Reported measurements

formula	unit cell (experimental)
LaCoO3 (R-3c, rhombohedral perovskite)	a = 5.433 Å, c = 13.074 Å
(Mn0.51Fe0.49)2O3 (Ia-3, cubic bixbyite, 296 K)	a = 9.416 Å